Reported measurements

Q: What magnetic order has been measured for DyBa2Cu3O6.1 (rare-earth sublattice)?
A: antiferromagnetic.

Task: give the experimental result for Pr0.6Ca0.4MnO3 (pseudo-CE-type, spins canted along c, charge/orbital ordered).
Answer: magnetic order antiferromagnetic

Q: What magnetic order has been measured for CeTl3?
A: antiferromagnetic.

Q: What magnetic order has been measured for NdFeO3 (orthorhombic distorted perovskite, Fe spins slightly canted, weak ferromagnetism)?
A: antiferromagnetic.

Task: give the experimental result for NiO (fcc).
Answer: magnetic order antiferromagnetic

Q: What magnetic order has been measured for TbSb (Fm-3m, NaCl type)?
A: antiferromagnetic.

Task: give the experimental result for EuB6 (stoichiometric).
Answer: magnetic order ferromagnetic

Task: give the experimental result for Gd0.6Y0.4.
Answer: magnetic order ferromagnetic